Laboratory data

As measured, Co (P63/mmc, hexagonal) is found to have a density of 8.87 g/cm³. As measured, Ge (173 K) is found to have a density of 5.331 g/cm³. KBF(CN)3 (triclinic, calculated from X-ray cell) was studied experimentally, and its density equals 1.505 g/cm³. Lu5Si4 was studied experimentally, and its density equals 8.658 g/cm³. Ca5(PO4)3F (fluorapatite, synthetic) was studied experimentally, and its density equals 3.18 g/cm³. As measured, SiO2 (amorphous, quartz fibre) is found to have a density of 2.2 g/cm³. Pd5AlI2 (I4/mmm, X-ray density) was studied experimentally, and its density equals 8.405 g/cm³. As measured, Cu3Bi(SeO3)2O2Cl (Pmmn, francisite, calculated from X-ray cell) is found to have a density of 5.42 g/cm³. As measured, Ag2S (P21/c, acanthite, X-ray density) is found to have a density of 7.236 g/cm³. As measured, NaBH4 is found to have a density of 1.08 g/cm³. Ba6Sn7S20 (monoclinic, calculated from lattice parameters) was studied experimentally, and its density equals 4.236 g/cm³. As measured, Ag0.928Cd0.072 (approximate) is found to have a density of 10.3 g/cm³. Cu2CoSiS4 (tetragonal, calculated from X-ray cell) was studied experimentally, and its density equals 3.9764 g/cm³. As measured, V3B4 (given as specific gravity) is found to have a density of 5.5 g/cm³. As measured, Na2CaMg(PO4)2 (brianite, X-ray density) is found to have a density of 3.17 g/cm³. As measured, CaSO4 (anhydrite, typical average for mineral) is found to have a density of 2.97 g/cm³.